Measured properties

compound, source, refractive index
"BaTiO3 (uniaxial form, typical value, along c)", experimental, 2.4
"Yb2SiO4 (at 589 nm, least principal value)", experimental, 1.8
"CaHPO4 (P-1, at 589 nm, monetite, middle principal value)", experimental, 1.6
"CaFeSiO4 (at 589 nm, greatest principal value)", experimental, 1.7